compound, source, unit cell
"Th7S12 (P63/m, powder, Th7S12 type, contains 0.8% O)", experimental, "a = 11.067 Å, c = 3.992 Å"
Na4(SO4)1.39(CO3)0.61 (burkeite), experimental, "a = 5.17 Å, b = 9.217 Å, c = 7.058 Å"
"MnTe (F-43m, film, zincblende)", experimental, a = 6.33 Å
"YRu3B2 (P6/mmm, hexagonal CeCo3B2 type)", experimental, c = 3.027 Å
CdPr (cubic), experimental, a = 3.828 Å
"MgSiO3 (powder, perovskite type)", experimental, "a = 4.775 Å, b = 4.929 Å, c = 6.897 Å"
KNbO3 (orthorhombic), experimental, "a = 3.971 Å, b = 5.695 Å, c = 5.72 Å"
CuO (monoclinic), experimental, a = 4.66 Å
AuCdSb (cubic), experimental, a = 6.253 Å
Te3Cl2 (P21/c setting), experimental, "a = 7.069 Å, b = 8.652 Å, c = 11.26 Å"
"MgFe0.8Cr1.2O4 (Fd-3m, powder, spinel)", experimental, a = 8.327 Å
"NbS (P63/mmc, NiAs type)", experimental, "a = 3.33 Å, c = 6.39 Å"
Ag2MnSnSe4 (orthorhombic), experimental, "a = 8.424 Å, b = 7.348 Å, c = 6.986 Å"
"NdTe (Fm-3m, NaCl type)", experimental, a = 6.249 Å
"C0.8N0.2Sr2CuO5.45 (powder, M-1201 type, tetragonal, nominal starting composition, high-pressure synthesis)", experimental, "a = 3.898 Å, c = 7.469 Å"
VAl11 (cubic), experimental, a = 14.465 Å
CaTiO3 (orthorhombic), experimental, "a = 5.441 Å, b = 7.644 Å, c = 5.381 Å"
YBa2Cu3O6.35 (tetragonal subcell from main reflections), experimental, a = 3.865 Å
Ca(Fe0.5Re0.5)O3 (orthorhombic perovskite), experimental, "a = 5.41 Å, b = 7.69 Å, c = 5.53 Å"
"CuAl6(PO4)4(OH)8(H2O)4 (turquoise, triclinic)", experimental, a = 7.41 Å
"CdCr2S4 (Fd-3m, H1_1 (spinel type))", experimental, a = 10.21 Å
Ba2.7Ga5.4Ge3.6S18 (trigonal), experimental, "a = 9.6 Å, c = 8.684 Å"
SmPO4 (monazite), experimental, "a = 6.682 Å, b = 6.888 Å, c = 6.365 Å"
Cs3GaAs2, experimental, "a = 11.371 Å, b = 8.857 Å, c = 19.46 Å"
Y2Rh3Sn5, experimental, "a = 4.387 Å, b = 26.212 Å, c = 7.155 Å"
"Na7.6(HCO3)1.2(CO3)0.2(H2O)2Al6Si6O24 (P63, cancrinite type)", experimental, "a = 12.725 Å, c = 5.177 Å"
In4SnS4 (cubic), experimental, a = 12.348 Å
"Nb2O5 (H, α-monoclinic)", experimental, a = 21.16 Å
H (hcp), experimental, "a = 3.76 Å, c = 6.13 Å"
"LiCl (cubic, 298 K)", experimental, a = 5.14 Å
VSe2 (octahedral coordination), experimental, "a = 3.359 Å, c = 6.108 Å"
Fe13Ge3 (Pm-3m), experimental, a = 5.763 Å